Experimental results

When VSi2 is measured, the melting point is 1680 °C.
Researchers measured (SiCl3)2O and found that its melting point is -33 °C.
Researchers measured KGaI4 and found that its melting point is 206 °C.
Researchers measured N2H4(H2O) (solid) and found that its melting point is -51.7 °C.
Researchers measured NaH2PO4 and found that its melting point is 190 °C.
When CdSe (hexagonal) is measured, the melting point is 1258 °C.
Researchers measured Ba2Ge (incongruent) and found that its melting point is 940 °C.
Researchers measured Sn (β (white tin, tetragonal)) and found that its melting point is 231.9 °C.
Researchers measured Pt0.697Ir0.303 and found that its melting point is 1885 °C.
When CaF2 is measured, the melting point is 1405 °C.
Researchers measured Pt (Fm-3m, fcc) and found that its melting point is 1780 °C.
When Al2S3 (P63mc, hexagonal) is measured, the melting point is 1100 °C.
When F2O4 (solid) is measured, the melting point is -191 °C.
When Al15Fe3Si2 (α, hexagonal) is measured, the melting point is 860 °C.
Researchers measured BeAl2O4 (Pnma, alexandrite, lightly Cr-doped) and found that its melting point is 1870 °C.
When CoFe2O4 is measured, the melting point is 1570 °C.
Researchers measured BeB6 and found that its melting point is 2070 °C.
When LiCdBO3 (P6/m, β, hexagonal) is measured, the melting point is 835 °C.
When Au0.515Zn0.485 (Pm-3m, β′, CsCl type, congruent) is measured, the melting point is 758 °C.
Researchers measured Po and found that its melting point is 250 °C.
Researchers measured Na4V2O7 and found that its melting point is 619 °C.
Researchers measured Yb2O3 (approximate) and found that its melting point is 2420 °C.
When MnI2 is measured, the melting point is 620 °C.
Researchers measured GaBr2 (β) and found that its melting point is 165 °C.